{"formula": "Cr(H2O)6Cl3 (violet form, 298 K)", "source": "measured", "formation enthalpy [kcal/mol]": -586.2}
{"formula": "LiNO2 (298 K)", "source": "measured", "formation enthalpy [kcal/mol]": -89}
{"formula": "Ca(PO3)2 (amorphous, glassy, 298 K)", "source": "measured", "formation enthalpy [kcal/mol]": -587}
{"formula": "KClO4 (298 K)", "source": "measured", "formation enthalpy [kcal/mol]": -104}